Experiment gives Tm (close-packed) a Grüneisen parameter of 1.1.
Experiment gives ZnO (298 K) a Grüneisen parameter of 0.64.